Measured properties

[lab-measured] In2S3: band gap = 2.0 eV
[lab-measured] CaFe2O4 (Ag-doped): band gap = 1.9 eV
[lab-measured] Eu3In2P4 (approximate, from Eg/2kT fit over 130-300 K, resistivity vs temperature): band gap = 0.5 eV
[lab-measured] InP (F-43m, zincblende, 300 K): band gap = 1.4 eV
[lab-measured] CuGaS2 (chalcopyrite): band gap = 2.5 eV
[lab-measured] AlP: band gap = 2.5 eV
[lab-measured] GaP (indirect, 300 K): band gap = 2.3 eV
[lab-measured] KSmSiS4 (monoclinic): band gap = 2.4 eV